Experimental results

composition	saturation magnetisation (measured) [T]
Cu0.6Zn0.4Fe2O4 (film, spinel, as-sputtered on glass, 12 mTorr Ar, nanocrystalline, along in-plane, 298 K)	0.356
Fe59.75Pt39.5Nb0.75 (disordered fcc γ, as-quenched from solution treatment, before annealing)	1.54
Nd0.2Zr0.8Fe10Si2 (I4/mmm, ThMn12 type, 298 K)	1.12
Tm (along c, 4.2 K)	2.79